Laboratory data

formula	bond length (measured) [Å]
Mg2SiO4 (Pnma, forsterite, Mg(2)-O(1) bond, for Mg-O, 298 K)	2.2
(NH4)2SnBr3Cl(H2O) (shortest bond at three-coordinate Sn(II), for Sn-Cl)	2.6
Al2Ge2O7 (C2/c, shortest in GeO4 tetrahedron, for Ge-O)	1.7
UAlMn (P63/mmc, MgZn2 type (C14), Al and Mn randomly mixed on the B sites, for Al-Mn)	2.5